FeCuCr4S8 (F-43m, powder, spinel, ordered tetrahedral cations) by measurement -> unit cell a = 9.901 Å
Yb2Pt6Al15 (P63/mmc, Sc0.67Fe2Si5 type) by measurement -> unit cell a = 4.266 Å, c = 16.361 Å
UO2 (Fm-3m, fluorite type) by measurement -> unit cell a = 5.469 Å
Sr2MnMoO6 (cubic double perovskite) by measurement -> unit cell a = 7.997 Å
Mg2SiO4 (forsterite) by measurement -> unit cell a = 4.754 Å, b = 10.197 Å, c = 5.981 Å
Zn2NaP3O10(H2O)9 by measurement -> unit cell a = 10.454 Å, b = 10.675 Å, c = 8.629 Å
Ce (Fm-3m, fcc (low-temperature), low-temperature form, below -157 C on cooling) by measurement -> unit cell a = 4.85 Å
Eu2Si2O7 (type A (tetragonal)) by measurement -> unit cell a = 6.673 Å, c = 24.338 Å
NdSe (Fm-3m, NaCl type) by measurement -> unit cell a = 5.907 Å
MnF2 (P42/mnm, rutile) by measurement -> unit cell a = 4.865 Å
Zn3(PO4)2(H2O)4 (parahopeite) by measurement -> unit cell a = 5.755 Å, b = 7.535 Å, c = 5.292 Å
NdMn2 (P63/mmc, MgZn2 type (C14)) by measurement -> unit cell a = 5.545 Å, c = 9.037 Å
CoGa1.5Rh0.5O4 (Fd-3m, spinel, quenched from 1073 K) by measurement -> unit cell a = 8.391 Å
Cu2Fe0.7Zn0.3SnS4 (I-42m, stannite type, approximate, pseudocubic with c = 2a, quenched from 750 C) by measurement -> unit cell c = 10.86 Å
TlI (Pm-3m, CsCl type) by measurement -> unit cell a = 4.206 Å
WO3 (monoclinic) by measurement -> unit cell b = 7.517 Å, c = 7.285 Å